| formula | isomer shift [mm/s], measured |
|---|---|
| SnO (orthorhombic, relative to SnO2, for Sn) | 2.7 |
| TeCl4 (against Cu(Sb) source at 4.2 K, for Te, 4.2 K) | 0.74 |
| Ir (against Nb-Os alloy source, for Ir) | -0.84 |
| Nd5Fe2B6 (vs alpha-Fe, for Fe, 4.2 K) | 0.35 |
| FeSn2 (relative to alpha-Fe, for Fe, 300 K) | 0.49 |
| SnNb5Se9 (powder, relative to BaSnO3; non-superconducting sample, for Sn, 298 K) | 3.614 |
| KSnF3 (against alpha-Sn, for Sn, 80 K) | 1.02 |
| CuFe2O4 (tetragonal inverse spinel, relative to sodium nitroprusside, Fe3+ on B sites, for Fe) | 0.76 |
| CuFe2S3 (cubanite, relative to stainless steel, for Fe, 300 K) | 0.51 |
| Fe7Si8O22(OH)2 (grunerite, relative to Fe foil, Fe2+ at M(1),M(2),M(3), for Fe, 298 K) | 1.16 |
| Eu2S3 (against Eu2O3, for Eu, 298 K) | 0.19 |
| CsAuF4 (relative to 197Pt/Pt source, liquid helium temperature, for Au) | 0.09 |